Values from experiment

When Co (hexagonal) is measured, the linear thermal expansion coefficient is 12.2 10⁻⁶/K.

Researchers measured SiO2 (amorphous, mean coefficient, labelled room temperature) and found that its linear thermal expansion coefficient is 0.5 10⁻⁶/K.

Researchers measured CaAl2O4 (monoclinic) and found that its linear thermal expansion coefficient is 7.6 10⁻⁶/K.

Researchers measured Mg (293 K) and found that its linear thermal expansion coefficient is 24.7 10⁻⁶/K.

When Cu (mean from 0 °C, 273.15 to 373.15 K) is measured, the linear thermal expansion coefficient is 16.5 10⁻⁶/K.

Researchers measured Al2O3 (ceramic, 99.9% pure, translucent, 298 to 1273 K) and found that its linear thermal expansion coefficient is 8 10⁻⁶/K.

Researchers measured Si3N4 (ceramic, hot pressed, zero porosity, 293 to 1673 K) and found that its linear thermal expansion coefficient is 3.2 10⁻⁶/K.

Researchers measured (ZrO2)0.89(Sc2O3)0.11 (mean) and found that its linear thermal expansion coefficient is 10 10⁻⁶/K.

When CaSO4(H2O)2 (gypsum, along second axis of thermal ellipsoid, 313 K) is measured, the linear thermal expansion coefficient is 1.57 10⁻⁶/K.

When Be (commercial wire, typical value) is measured, the linear thermal expansion coefficient is 12 10⁻⁶/K.

When HgS (P3121, cinnabar (α), along c, 293 to 473 K) is measured, the linear thermal expansion coefficient is 18.8 10⁻⁶/K.

When Al2O3 (R-3c, α, along c, 298 to 1273 K) is measured, the linear thermal expansion coefficient is 9 10⁻⁶/K.